Reported measurements

composition & method & unit cell \\
\hline
TiN (Fm-3m, B1) & experiment & a = 4.25 Å \\